Laboratory data

| compound | melting point [°C], experimental |
|---|---|
| BN (P63/mmc, hexagonal, approximate) | 2730 |
| Cd2SiO4 (orthosilicate) | 1250 |
| Al4Ca (incongruent, peritectic) | 700 |
| Ce2O3 | 2180 |
| Cu2HgSnSe4 (tetragonal) | 712 |
| Mg2Ge (cubic) | 1117 |